Laboratory data

Task: give the experimental result for Fe3O4 (Fd-3m, spinel).
Answer: unit cell a = 8.41 Å

Task: give the experimental result for Co(NH3)6(BF4)3 (cubic).
Answer: unit cell a = 11.21 Å

Q: What unit cell has been measured for CsFeTiO4 (powder, ABW type, Pc21n setting)?
A: a = 9.98 Å, b = 5.805 Å, c = 9.15 Å.

Q: What unit cell has been measured for SnBi4Se7 (trigonal)?
A: c = 39.46 Å.

Task: give the experimental result for Pb9As4S15 (R3m, gratonite).
Answer: unit cell a = 17.758 Å, c = 7.807 Å

Task: give the experimental result for MnCoGe (P63/mmc, hexagonal Ni2In type, 408 K).
Answer: unit cell a = 4.1 Å, c = 5.36 Å

Q: What unit cell has been measured for LaO(OH) (diaspore type, Pbnm setting)?
A: a = 4.92 Å, b = 11.3 Å, c = 3.44 Å.

Q: What unit cell has been measured for UO2(H2PO4)2(H2O)3?
A: a = 11.369 Å, b = 13.899 Å, c = 7.481 Å.

Q: What unit cell has been measured for Cu2FeSn (Fm-3m, L2_1 (Heusler))?
A: a = 5.93 Å.

Q: What unit cell has been measured for ErCu4Al8 (I4/mmm, CeMn4Al8 type)?
A: a = 8.691 Å, c = 5.119 Å.

Task: give the experimental result for CdGd6Si2S14 (hexagonal).
Answer: unit cell a = 9.985 Å

Task: give the experimental result for NaInO2 (R-3m, CsCl2I type).
Answer: unit cell a = 3.235 Å, c = 16.35 Å

Q: What unit cell has been measured for Ba(Lu0.5Ta0.5)O3 (perovskite, (NH4)3FeF6 structure)?
A: a = 8.372 Å.

Task: give the experimental result for FeTiO3 (R-3, ilmenite, natural lunar crystal, near stoichiometric).
Answer: unit cell a = 5.085 Å, c = 14.088 Å

Task: give the experimental result for P (orthorhombic).
Answer: unit cell a = 3.32 Å, b = 4.39 Å, c = 10.52 Å

Task: give the experimental result for VO2 (monoclinic, 298 K).
Answer: unit cell a = 5.74 Å, b = 4.52 Å, c = 5.37 Å

Task: give the experimental result for CoAsS (cobaltite, NiSbS type).
Answer: unit cell a = 5.6 Å

Task: give the experimental result for PtI3.
Answer: unit cell a = 6.735 Å, b = 12.061 Å, c = 13.313 Å

Task: give the experimental result for Cs2NaYbCl6 (Fm-3m, cubic elpasolite, 300 K).
Answer: unit cell a = 10.672 Å

Task: give the experimental result for (NH4)4PaF8.
Answer: unit cell a = 13.18 Å, b = 6.71 Å, c = 13.22 Å

Task: give the experimental result for Al2PO4(OH)3 (augelite).
Answer: unit cell c = 5.066 Å

Task: give the experimental result for NaFePO4 (maricite).
Answer: unit cell a = 9.001 Å, b = 6.874 Å, c = 5.052 Å

Task: give the experimental result for YAsO4 (I41/amd, ZrSiO4 type).
Answer: unit cell c = 6.23 Å

Q: What unit cell has been measured for KIO3 (III (triclinic), triclinic cell, alpha 54.4, beta 125.3, gamma 90.6 deg, 295 K)?
A: a = 8.923 Å, b = 8.942 Å, c = 7.709 Å.